Values from experiment

When Pb5(VO4)3Cl (vanadinite, specific gravity, 295 K) is measured, the density is 6.78 g/cm³.
Researchers measured Au (Fm-3m, fcc) and found that its density is 19.2 g/cm³.
When NaAlSi2O6(H2O) (analcime, specific gravity of mineral) is measured, the density is 2.26 g/cm³.
Researchers measured Se (gray hexagonal) and found that its density is 4.8 g/cm³.
Researchers measured TiAl3 (tetragonal) and found that its density is 3.35 g/cm³.
When AgNO2 is measured, the density is 4.5 g/cm³.
Researchers measured TiB2 and found that its density is 4.51 g/cm³.
Researchers measured PbFe12O19 (P63/mmc, M-type hexagonal) and found that its density is 5.708 g/cm³.
When Na5.7Al5.7Si10.3O32(H2O)12 (zeolite P, tetragonal) is measured, the density is 2.15 g/cm³.
When Cu3Se2 (P-421m, umangite, calculated from unit cell) is measured, the density is 6.59 g/cm³.
When MnBr2 is measured, the density is 4.39 g/cm³.
When TiO2 (amorphous, film, reactive ion plated, 271 nm thick, 100 C substrate) is measured, the density is 3.8 g/cm³.
When PbS (373 K) is measured, the density is 7.45 g/cm³.
When YBe13 is measured, the density is 2.55 g/cm³.
Researchers measured NaAlSi2O6 (polycrystal, jadeite, natural gem aggregate) and found that its density is 3.34 g/cm³.
When MnCO3 (rhodochrosite, mean specific gravity of gem material) is measured, the density is 3.6 g/cm³.